Measured properties

- Cr0.4Co0.1Zn0.5Fe2O4 (Fd-3m, spinel, octahedral B site, for Fe, 298 K): hyperfine field (experimental) 178.68 kOe
- Fe (bcc, alpha-Fe phase formed by ultrasonic reduction of ferrihydrite nanoparticles in albumin solution, for Fe): hyperfine field (experimental) 332 kOe
- GdFe2 (for Gd, 4.2 K): hyperfine field (experimental) 434.8 kOe
- Fe2(SO4)3 (monoclinic, Fe(1) site, for Fe, 27.9 K): hyperfine field (experimental) 207 kOe
- Nd2Fe17N2.6 (weighted average over sites, for Fe, 85 K): hyperfine field (experimental) 334 kOe
- FeSn (one of two spin-axis/EFG orientations, for Fe, 4 K): hyperfine field (experimental) 146 kOe
- Fe3(PO4)2(H2O)8 (field along local x axis, for Fe): hyperfine field (experimental) 270 kOe
- MnB (second of two lines, for Mn, 300 K): hyperfine field (experimental) 193 kOe
- Pr2Fe17 (6c site, for Fe, 85 K): hyperfine field (experimental) 343 kOe
- Ba2FeReO6 (ordered perovskite, for Fe, 77 K): hyperfine field (experimental) 456 kOe
- Fe2O3 (hematite, natural hematite in thermally altered shale, for Fe, 298 K): hyperfine field (experimental) 514 kOe
- Fe2O3 (film, β, b site, for Fe, 95 K): hyperfine field (experimental) 312 kOe
- Fe3O4 (magnetite, low-temperature orthorhombic form, Fe3+ on A and B sites, for Fe, 77 K): hyperfine field (experimental) 503 kOe
- Co2ZrSn (Co site, low temperature, for Co): hyperfine field (experimental) 44.6 kOe
- FeOF (P42/mnm, rutile, extrapolated to 0 K, for Fe): hyperfine field (experimental) 485 kOe
- Ca0.7Y2.3Sn0.7Fe4.3O12 (garnet, octahedral a site, for Sn, 295 K): hyperfine field (experimental) 94 kOe